Reported measurements

Y2O3 (cubic) was studied experimentally, and its static permittivity equals 14.
La0.6333Na0.1Mg0.5W0.5O3 (ceramic, microwave frequency) was studied experimentally, and its static permittivity equals 23.
As measured, LiNbO3 (at 100 kHz, 723 K) is found to have a static permittivity of 40.
ZnS (P63mc, wurtzite, clamped, in the basal plane) was studied experimentally, and its static permittivity equals 8.6.
As measured, KAl2(AlSi3O10)(OH)2 (muscovite, at 1 MHz, 300 K) is found to have a static permittivity of 5.4.
As measured, SiO2 (amorphous, film, reactively sputtered film) is found to have a static permittivity of 3.8.
As measured, ZrO2 is found to have a static permittivity of 29.
Mg2Al4Si5O18 (ceramic, cordierite, at 1 MHz) was studied experimentally, and its static permittivity equals 5.3.
As measured, InAs is found to have a static permittivity of 15.
As measured, CuSO4 (at 60 MHz, 298 K) is found to have a static permittivity of 10.
Ba0.6Sr0.4TiO3 (film, 7 mol% Mg-doped, at 9.497 GHz, zero bias, on MgO(100)) was studied experimentally, and its static permittivity equals 316.
As measured, (NH4)2BeF4 (deuterated (ND4), along c, 298 K) is found to have a static permittivity of 9.